Measurements on SiC (6H, 293 K) yield a density of 3.211 g/cm³.

Measurements on LiTaO3 yield a density of 7.4 g/cm³.

Measurements on CdO (Fm-3m, rock-salt) yield a density of 8.2 g/cm³.

By experiment, one obtains for Mg6Fe2(CO3)(OH)16(H2O)4 (pyroaurite, calculated from X-ray cell) a density of 2.1 g/cm³.

Measurements on NiTe1.4 (powder) yield a density of 7.96 g/cm³.

By experiment, one obtains for SrFe0.5U0.5O3 (perovskite, from unit-cell volume) a density of 7.035 g/cm³.

Measurements on Mg2Si2O6 (Pbca, enstatite) yield a density of 3.21 g/cm³.

By experiment, one obtains for Ti (Im-3m, β, bcc, high-temperature phase) a density of 4.4 g/cm³.

By experiment, one obtains for Na7Al(CO3)2(HCO3)2F4 (barentsite, measured specific gravity) a density of 2.56 g/cm³.

Measurements on ZrSiO4 (zircon, high (crystalline) type, from specific gravity) yield a density of 4.7 g/cm³.

Measurements on MnSc2S4 (Fd-3m, spinel, X-ray density) yield a density of 3.03 g/cm³.

By experiment, one obtains for Na2Cu(CO3)2(H2O)3 (chalconatrite) a density of 2.27 g/cm³.

Measurements on NH4Br (solid, 298 K) yield a density of 2.4 g/cm³.

Measurements on ErS yield a density of 8.38 g/cm³.

Measurements on K3N(SO3)3(H2O)2 (Pnma) yield a density of 2.33 g/cm³.

Measurements on Ba3Fe26O41 (P63/mmc, Z, 298 K) yield a density of 5.33 g/cm³.